As measured, SnO2 (P42/mnm, at 350 nm, rutile, along c) is found to have a refractive index of 2.17.

CsMnCl3 (R-3m, at 643.3 nm, I, along c) was studied experimentally, and its refractive index equals 1.7186.

Li4K10Si7O21 (at 589 nm, isometric) was studied experimentally, and its refractive index equals 1.54.

BaSO4 (powder, barytes, pigment, direction-averaged) was studied experimentally, and its refractive index equals 1.64.

As measured, Be3Al2Si6O18 (P6/mcc, at 589 nm, beryl, single value for birefringent mineral) is found to have a refractive index of 1.582.

As measured, Na0.558Ca0.442Al1.442Si2.558O8 (at 589 nm, low plagioclase (andesine), middle principal value) is found to have a refractive index of 1.5547.

SiO2 (amorphous, at 589.3 nm, 293 K) was studied experimentally, and its refractive index equals 1.4589.

As measured, Fe (at 633 nm) is found to have a refractive index of 3.

As measured, Se (at 3390 nm, in the basal plane) is found to have a refractive index of 2.65.

Cr (film, at 193 nm, photomask chrome absorber layer) was studied experimentally, and its refractive index equals 0.842.

As measured, Tl2Mn(SeO4)2(H2O)6 (at 589 nm, greatest principal value) is found to have a refractive index of 1.6531.

As measured, KMg3AlSi3O10F2 (at 589 nm, phlogopite, synthetic F end member, middle principal value) is found to have a refractive index of 1.548.

As measured, CeCO3F (at 589 nm, bastnaesite, natural mineral, Ce partly replaced by other rare earths, in the basal plane) is found to have a refractive index of 1.722.

As measured, Al2Si2O5(OH)4 (at 589 nm, kaolinite, mean index) is found to have a refractive index of 1.56.

InSb (long-wavelength limit, below absorption edge) was studied experimentally, and its refractive index equals 3.96.

CaB2O4(H2O)2 (P21/c, at 589 nm, uralborite, greatest principal value) was studied experimentally, and its refractive index equals 1.615.

Ca0.2Fe1.8Si2O6 (at 589 nm, clinopyroxene, least principal value) was studied experimentally, and its refractive index equals 1.756.

AgGaS2 (at 1064 nm, along c, 298 K) was studied experimentally, and its refractive index equals 2.399.

As measured, Ca2B5O8(OH)2Cl (at 589 nm, hilgardite, triclinic) is found to have a refractive index of 1.636.

CaAl4O7 (at 589 nm, least principal value) was studied experimentally, and its refractive index equals 1.617.

As measured, Ba2NaNb5O15 (at 1064 nm, along a) is found to have a refractive index of 2.2567.

As measured, Lu3Al5O12 (Ce-doped) is found to have a refractive index of 1.84.

As measured, NaAlSi2O6 (at 589 nm, jadeite, least principal value) is found to have a refractive index of 1.658.

Al6Si2O13 (Pbam, at 589 nm, mullite, free of Fe2O3 and TiO2, middle principal value) was studied experimentally, and its refractive index equals 1.644.

SiO2 (at 589 nm, cristobalite, in the basal plane) was studied experimentally, and its refractive index equals 1.484.

As measured, CsSc(SO4)2 (P321, at 589 nm, trigonal, anhydrous alum type, along c) is found to have a refractive index of 1.563.

MgF2 (polycrystal, near infrared transmission peak) was studied experimentally, and its refractive index equals 1.3.

As measured, CsMnCl3 (R-3m, at 579.1 nm, I, along c) is found to have a refractive index of 1.7241.

MnSO4(H2O) (C2/c, at 589 nm, szmikite, least principal value) was studied experimentally, and its refractive index equals 1.562.

As measured, NaOH(H2O)2 (at 589 nm, least principal value) is found to have a refractive index of 1.435.

Pb5(VO4)3Cl (at 589 nm, vanadinite, in the basal plane) was studied experimentally, and its refractive index equals 2.35.

As measured, C (at 500 nm, diamond) is found to have a refractive index of 2.4.